Researchers measured Ti (hexagonal, 99.5% pure, 293 K) and found that its thermal conductivity is 15.5 W/(m K).
Researchers measured Fe1.9Ir0.1V0.8Ti0.2Al (total) and found that its thermal conductivity is 7 W/(m K).
Researchers measured Si3N4 (ceramic, gas-pressure sintered at 2000 C with Y2O3-Nd2O3 additive) and found that its thermal conductivity is 122 W/(m K).
Researchers measured Er2Zr2O7 (Fm-3m, ceramic, fluorite, corrected for 2-5% porosity, 673 K) and found that its thermal conductivity is 1.27 W/(m K).